Experimental results

Researchers measured Cs2Cd(SO4)2(H2O)6 (at 589 nm, middle principal value, 298 K) and found that its refractive index is 1.5. Researchers measured MgF2 (P42/mnm, at 213.86 nm, sellaite, in the basal plane, 292.65 K) and found that its refractive index is 1.4157. When KTa0.65Nb0.35O3 (Pm-3m, cubic perovskite) is measured, the refractive index is 2.29. When PbSiO3 (at 589 nm, least principal value) is measured, the refractive index is 1.947. Researchers measured MgSiO3 (at 589 nm, clinoenstatite, single listed index) and found that its refractive index is 1.66. When Zn (red light) is measured, the refractive index is 2.36. When Ca2Fe3(AsO4)3O2(H2O)3 (C2/c, at 589 nm, arseniosiderite, least principal value) is measured, the refractive index is 1.8. Researchers measured Cs4BiCl7 (at 589 nm, greatest principal value) and found that its refractive index is 1.691. Researchers measured Na2(UO2)2(PO4)2(H2O)8 (at 589 nm, sodium autunite, in the basal plane) and found that its refractive index is 1.578. When Fe3(PO4)2(H2O)8 (at 589 nm, vivianite, least principal value, 298 K) is measured, the refractive index is 1.579. When TiO2 (P42/mnm, at 671 nm, rutile, in the basal plane) is measured, the refractive index is 2.5671. Researchers measured BaCa(CO3)2 (P321, at 589 nm, paralstonite, along c) and found that its refractive index is 1.527. When Ba2NaNb5O15 (at 633 nm, mm2, along b) is measured, the refractive index is 2.3205. When LiF (long-wavelength limit, n infinity) is measured, the refractive index is 1.386. When CaMg(CO3)2 (at 589 nm, dolomite, greatest principal value) is measured, the refractive index is 1.679. Researchers measured CaCO3 (R-3c, calcite, in the basal plane) and found that its refractive index is 1.6343.